[experimental] Al2O3 (R-3c, corundum): shear modulus = 166 GPa
[experimental] TiC (polycrystal, 298 K): shear modulus = 183 GPa
[experimental] MnO (Fm-3m, rock salt, Hill average from single-crystal constants, 280 K): shear modulus = 69 GPa
[experimental] GaSb (isotropic average): shear modulus = 34 GPa
[experimental] BaF2 (fluorite): shear modulus = 25 GPa
[experimental] Pb (323 K): shear modulus = 7.3 GPa
[experimental] W (single-crystal modulus for specimen axis along the given direction, along [111]): shear modulus = 152 GPa
[experimental] MgAl2O4 (Fd-3m, spinel, isotropic average, 298 K): shear modulus = 108 GPa
[experimental] Mg1.8Fe0.2SiO4 (Pnma, olivine, 600 K): shear modulus = 74 GPa
[experimental] TiZrHfBeCu0.5Ni0.5 (amorphous): shear modulus = 39 GPa
[experimental] NaCl (polycrystal, cubic, polycrystalline average calculated from single-crystal elastic data, 293 K): shear modulus = 15 GPa
[experimental] MgO: shear modulus = 131 GPa
[experimental] MgO (Fm-3m, polycrystal, periclase, 307.6 K): shear modulus = 127 GPa
[experimental] Mg1.8Fe0.2SiO4 (Pnma, olivine, 1000 K): shear modulus = 68 GPa
[experimental] W: shear modulus = 160 GPa
[experimental] NaF (polycrystal, cubic, polycrystal average from single-crystal data, 293 K): shear modulus = 31 GPa
[experimental] ThO2 (ceramic, typical, dense ceramic): shear modulus = 95 GPa
[experimental] Cu (approximate): shear modulus = 45 GPa
[experimental] Cu (291 K): shear modulus = 44 GPa
[experimental] SiO2 (amorphous, synthetic quartz glass): shear modulus = 31 GPa
[experimental] CdF2 (Fm-3m, fluorite, Hill average of single-crystal constants, 295 K): shear modulus = 33 GPa
[experimental] Ni (polycrystal): shear modulus = 78 GPa
[experimental] Ba8Al15Si31 (clathrate, sample A, 298 K): shear modulus = 39 GPa
[experimental] ZrC0.94 (Fm-3m, rock-salt, from measured single-crystal constants, sqrt(c44(c11-c12)/2), 300 K): shear modulus = 173 GPa